| formula | Vickers hardness [GPa], lab-measured |
|---|---|
| TiO2 (film, mixed rutile and anatase, 400 nm film on Si, substrate-corrected, annealed 500 C with one-step ramp) | 15 |
| MgAl2O4 (Fd-3m, ceramic, spinel, transparent ceramic, grain size 1.5 um) | 13 |
| Si (298 K) | 10 |
| (ZrO2)0.98(Y2O3)0.02 (ceramic, tetragonal, HV10, 10 kg load; hot pressed, 2 mol% Y2O3 overall from mixed powders) | 12 |
| ZrO2 (P42/nmc, ceramic, tetragonal, 50 kg load, 88% tetragonal at polished surface, rest mainly monoclinic) | 12 |
| Al2O3 (ceramic, grain size 8 um, 98.7% dense, 9.8-200 N load) | 14 |
| Al2O3 (298 K) | 20 |
| VC (50 g load) | 29 |
| C (Fd-3m, (001) face, diamond, synthetic, about 0.1 ppm nitrogen, indenter diagonals along <100>, along [100]) | 131 |
| Se (amorphous, vitreous) | 0.3 |
| Cr2AlC | 3.5 |
| Ti3AlC2 | 3.5 |
| TaC (50 g load) | 18 |
| Si3N4 (P31c, (1-100) face, α, prismatic plane, 298 K) | 34 |
| Ge | 8.5 |
| TiO2 (P42/mnm, rutile) | 8.8 |
| TaC (ceramic) | 18 |
| HfN0.94 (Fm-3m, B1 (NaCl), 300 K) | 14 |
| Ti3Al0.75Si0.25C2 (polycrystal, 10 N load, approximate, 298 K) | 4 |
| Al5BO9 (ceramic, 99% dense) | 11 |
| Pt (polycrystal, 99.99% pure, vacuum annealed 3 h at 1580 K, 1273 K) | 0.17 |
| TiSi2 | 8.7 |
| WB4 (asymptotic (high-load) hardness) | 32 |
| Mg3Si4O10(OH)2 (talc) | 0.03 |